{"formula": "LiFe5O8 (absolute saturation, 0 K)", "source": "experimental", "saturation moment per atom [μB]": 0.34}
{"formula": "Zn0.9Mn0.1O (film)", "source": "experimental", "saturation moment per atom [μB]": 0.0075}
{"formula": "CoFe2O4 (ferrite)", "source": "experimental", "saturation moment per atom [μB]": 0.529}
{"formula": "Nd0.5Ca0.3Sr0.2MnO3 (low temperature, high-field data extrapolated to zero field)", "source": "experimental", "saturation moment per atom [μB]": 0.46}
{"formula": "Gd2Co7", "source": "experimental", "saturation moment per atom [μB]": 0.267}
{"formula": "Mg1.1Fe1.8V0.1O4 (Fd-3m, spinel, quenched from 850 C)", "source": "experimental", "saturation moment per atom [μB]": 0.29}
{"formula": "Gd3Fe5O12 (Ia-3d, polycrystal, garnet, at 0 K)", "source": "experimental", "saturation moment per atom [μB]": 0.8}
{"formula": "Fe2C (ε)", "source": "experimental", "saturation moment per atom [μB]": 1.15}
{"formula": "MgFe2O4 (spinel)", "source": "experimental", "saturation moment per atom [μB]": 0.143}
{"formula": "Co2TiSn (Fm-3m, Heusler, L2_1)", "source": "experimental", "saturation moment per atom [μB]": 0.472}
{"formula": "Rh1.2Ni0.8MnSn (Fm-3m, L2_1 Heusler)", "source": "experimental", "saturation moment per atom [μB]": 1.01}
{"formula": "La(Fe0.885Si0.115)13 (4.2 K)", "source": "experimental", "saturation moment per atom [μB]": 1.71}
{"formula": "Co (hcp, 4.2 K)", "source": "experimental", "saturation moment per atom [μB]": 1.7}
{"formula": "Ni0.834Au0.166 (quenched solid solution, from saturation magnetisation extrapolated to 0 K, 0 K)", "source": "experimental", "saturation moment per atom [μB]": 0.44}
{"formula": "NdCuAl (Fe2P type, printed per rare-earth atom)", "source": "experimental", "saturation moment per atom [μB]": 0.6}
{"formula": "Ni (Fm-3m, fcc, from saturation magnetization extrapolated to 0 K, 0 K)", "source": "experimental", "saturation moment per atom [μB]": 0.604}
{"formula": "Fe0.97Cr0.03 (Im-3m, ferrite (bcc))", "source": "experimental", "saturation moment per atom [μB]": 2.14}
{"formula": "Zn0.5Ge0.5NiFeO4 (spinel, 77 K)", "source": "experimental", "saturation moment per atom [μB]": 0.349}
{"formula": "Co (hexagonal, near 0 K)", "source": "experimental", "saturation moment per atom [μB]": 1.715}
{"formula": "Gd3Ni7B2 (P63/mmc, at 7 T, 4.2 K)", "source": "experimental", "saturation moment per atom [μB]": 1.74}
{"formula": "SrRuO3 (orthorhombic)", "source": "experimental", "saturation moment per atom [μB]": 0.28}
{"formula": "Pd2MnGe", "source": "experimental", "saturation moment per atom [μB]": 0.8}
{"formula": "Fe (Im-3m, film, bcc, 9 monolayers on Ag(001), Au capped, 4 K)", "source": "experimental", "saturation moment per atom [μB]": 2.3}
{"formula": "Ni2MnGa (spontaneous moment from magnetization)", "source": "experimental", "saturation moment per atom [μB]": 1.12}
{"formula": "Bi2NiMnO6 (bulk)", "source": "experimental", "saturation moment per atom [μB]": 0.4}
{"formula": "ErRh4B4 (saturation moment, printed per Er)", "source": "experimental", "saturation moment per atom [μB]": 0.944}
{"formula": "SmOs4Sb12 (filled skutterudite, spontaneous moment per Sm, below 2.6 K, along [001])", "source": "experimental", "saturation moment per atom [μB]": 0.0041}
{"formula": "Ni0.6Cu0.4", "source": "experimental", "saturation moment per atom [μB]": 0.166}
{"formula": "CrI3 (approximate)", "source": "experimental", "saturation moment per atom [μB]": 0.775}
{"formula": "LaCo2P2", "source": "experimental", "saturation moment per atom [μB]": 0.16}
{"formula": "HoN (0 K)", "source": "experimental", "saturation moment per atom [μB]": 4.6}
{"formula": "Ni (bulk metal, approximate)", "source": "experimental", "saturation moment per atom [μB]": 0.6}